formula, source, density [g/cm³]
"Fe2O3 (R-3c, hematite, natural mineral, given as specific gravity)", measured, 5.1
"Zn (given as specific gravity, 293 K)", measured, 7.14
KCa4F(Si4O10)2(H2O)8 (apophyllite), measured, 2.36
ZnIn2Te4 (defect chalcopyrite), measured, 5.83
CuSiO2(OH)2 (dioptase), measured, 3.29
"FeTiO3 (R-3, ilmenite, calculated from cell dimensions)", measured, 4.79
"Ca2SiO4 (P21/c, β)", measured, 3.28
ZnSO4(H2O)7 (goslarite), measured, 2